Q: What unit cell has been measured for Na2MgAlF7 (weberite)?
A: a = 7.06 Å, b = 10 Å, c = 7.303 Å.

Q: What unit cell has been measured for Al3(PO4)(SO4)2(OH)2(H2O)14 (rossiantonite, triclinic)?
A: c = 11.145 Å.

Q: What unit cell has been measured for Ca3In (Fm-3m, Fe3Al type (D0_3))?
A: a = 7.86 Å.

Task: give the experimental result for V48Fe12Ti20Cr20 (Im-3m, bcc, nominal composition, 1.3 wt% Laves phase present).
Answer: unit cell a = 2.997 Å

Task: give the experimental result for Mn3O4 (I41/amd, hausmannite (α, tetragonal distorted spinel), 298 K).
Answer: unit cell c = 9.456 Å

Q: What unit cell has been measured for SrPtSb (P-6m2, ordered AlB2 type)?
A: a = 4.504 Å, c = 4.507 Å.

Q: What unit cell has been measured for LaCuMg (P-62m, ZrNiAl type)?
A: c = 4.179 Å.

Q: What unit cell has been measured for Ba41Cu44O84Cl2 (Im-3m)?
A: a = 18.27 Å.

Task: give the experimental result for Mn3C (orthorhombic).
Answer: unit cell a = 5.08 Å, b = 6.712 Å, c = 4.53 Å

Task: give the experimental result for ZnAl2Te4 (defect chalcopyrite, structure assignment marked uncertain, 298 K).
Answer: unit cell a = 5.904 Å, c = 12.05 Å

Q: What unit cell has been measured for Sb (trigonal)?
A: a = 4.307 Å, c = 11.273 Å.

Q: What unit cell has been measured for NdBaSrCu3O6.9 (tetragonal, oxygen content approximate)?
A: a = 3.865 Å.

Q: What unit cell has been measured for Ca3(PO4)2 (R3c, β)?
A: a = 10.418 Å, c = 37.346 Å.

Q: What unit cell has been measured for BaThO3 (perovskite, perovskite cell with doubled a)?
A: a = 8.985 Å.

Q: What unit cell has been measured for Ba(Sc0.5Nb0.5)O3 (perovskite)?
A: a = 4.121 Å.

Task: give the experimental result for SrSO4 (celestine).
Answer: unit cell a = 8.36 Å, b = 5.35 Å, c = 6.87 Å

Q: What unit cell has been measured for Fe2(OH)2(SO4)2(H2O)7 (hohmannite)?
A: b = 10.88 Å, c = 7.17 Å.

Q: What unit cell has been measured for Am (Fm-3m, α, fcc, high-temperature phase, above 769 C)?
A: a = 4.894 Å.

Q: What unit cell has been measured for ZnGa2Te4 (tetragonal)?
A: a = 8.36 Å.

Task: give the experimental result for K(Cr0.5Na0.5)F3 (perovskite type).
Answer: unit cell a = 8.266 Å

Task: give the experimental result for Cu0.875InSnS4 (cubic).
Answer: unit cell a = 10.487 Å

Q: What unit cell has been measured for Na5Fe3F14 (P42212, γ, tetragonal chiolite type, quenched high-temperature phase, 298 K)?
A: a = 7.345 Å.

Task: give the experimental result for CaZrTi2O7 (zirconolite).
Answer: unit cell c = 11.394 Å

Q: What unit cell has been measured for Sm1.133Fe4B4 (rare-earth sublattice subcell of composite structure, 298 K)?
A: c = 3.44 Å.

Q: What unit cell has been measured for Ca2AlSiO5.5 (perovskite, simple perovskite subcell, synthesised at 16 GPa)?
A: a = 3.706 Å.

Q: What unit cell has been measured for HfAu3 (TiCu3 type, orthorhombic)?
A: a = 6.01 Å.

Q: What unit cell has been measured for Sr3Co2O6 (R-3c, K4CdCl6 type)?
A: a = 9.611 Å, c = 10.701 Å.

Task: give the experimental result for Sr10(SiO4)(PO4)4(SO4)F2 (hexagonal, along c).
Answer: unit cell c = 7.305 Å

Q: What unit cell has been measured for GaSe (P63/mmc)?
A: a = 3.742 Å, c = 15.919 Å.

Q: What unit cell has been measured for CoTiO3 (R-3, ilmenite)?
A: a = 5.065 Å, c = 13.92 Å.

Task: give the experimental result for MgAl2O4 (orthorhombic).
Answer: unit cell a = 8.507 Å, c = 9.407 Å

Q: What unit cell has been measured for ZnMn2O4 (tetragonally distorted spinel)?
A: c = 9.198 Å.